Laboratory data

[experimental] LiAlAs2O7 (monoclinic, calculated from lattice parameters): density = 4.146 g/cm³
[experimental] As (hex): density = 5.778 g/cm³
[experimental] Ca10(PO4)6(OH)2 (ceramic, hydroxyapatite, dense): density = 3.2 g/cm³
[experimental] SnI4 (given as specific gravity): density = 4.46 g/cm³
[experimental] Nd3S4: density = 6.02 g/cm³
[experimental] BaCl2 (orthorhombic, 298 K): density = 3.86 g/cm³
[experimental] NaCa5H4(AsO4)5(H2O)4 (mcnearite, from X-ray cell): density = 2.85 g/cm³
[experimental] Lu2S3 (rhombohedral, 298 K): density = 6.26 g/cm³
[experimental] Ag3AsS3 (proustite, printed as specific gravity): density = 5.55 g/cm³
[experimental] Ce2(SO4)3(H2O)5 (monoclinic): density = 3.2 g/cm³
[experimental] Na8Al6Si6O24(SO4) (noselite): density = 2.34 g/cm³
[experimental] Ti2AlN (ceramic): density = 4.31 g/cm³
[experimental] C (graphite, whisker): density = 2.25 g/cm³
[experimental] KLuF4: density = 5.2 g/cm³
[experimental] CdSe (cadmoselite, X-ray density): density = 5.6738 g/cm³
[experimental] (NH4)2Ce2(SO4)4(H2O)8 (298 K): density = 2.523 g/cm³
[experimental] Nb (293 K): density = 8.54 g/cm³
[experimental] NpF4: density = 6.8 g/cm³
[experimental] P2O5 (amorphous, glass, 195 K): density = 2.382 g/cm³
[experimental] Yb (β (fcc)): density = 6.966 g/cm³
[experimental] CaCO3 (calcite (Iceland spar), 290 K): density = 2.7 g/cm³
[experimental] CoF3 (293 K): density = 3.89 g/cm³
[experimental] UO2 (solid just below the melting point): density = 9.65 g/cm³
[experimental] NiCl2(NH4Cl)(H2O)6 (given as specific gravity): density = 1.645 g/cm³
[experimental] Ca2SiO4 (Pnma, γ, calculated from X-ray cell): density = 2.97 g/cm³
[experimental] Ce2O3 (powder): density = 7 g/cm³
[experimental] Ag (commercial purity): density = 10.5 g/cm³
[experimental] Fe3AlN (cubic, calculated from lattice parameter): density = 6.33 g/cm³
[experimental] CaF2 (Fm-3m, fluorite, from specific gravity): density = 3.2 g/cm³
[experimental] Pb0.88La0.12(Zr0.65Ti0.35)0.97O3 (ceramic, bulk density, hot-pressed, nominal composition PLZT 12/65/35, 99.3% of X-ray density): density = 7.73 g/cm³
[experimental] MnMgSi2O6 (P21/c, kanoite, calculated from X-ray cell, natural Mn1.02Mg0.88Fe0.10): density = 3.6 g/cm³
[experimental] Mn(OH)2 (pyrochroite, given as specific gravity): density = 3.258 g/cm³